Experimental results

composition	static permittivity (measured)
PbNb2O6 (ceramic, orthorhombic K-tungsten bronze, poled, free (constant stress), parallel to poling axis)	225
ZnGa2O4 (ceramic, spinel)	9.8
CuO	10
Ba0.97Ca0.03Ti0.9995Mn0.0005O3 (ceramic, 3 at.% Li-doped, poled, free (eps33T), 96.9% dense)	1840